Experimental results

compound	formation enthalpy (lab-measured) [kJ/mol]
CuS (hexagonal, 298 K)	-52.3
CdCl2 (hexagonal, 298 K)	-391.5